compound & method & formation enthalpy [kJ/mol] \\
\hline
B2O3 & experiment & -1262 \\